Take the bandgap of dialuminum triselenide to be around 3.1 eV. How wide is the bandgap in cadmium thioaluminate? It's around 4.2 eV. For ytterbium dialuminide, the bandgap is zero. Ta4AlC3 is a metallic conductor, and has no bandgap.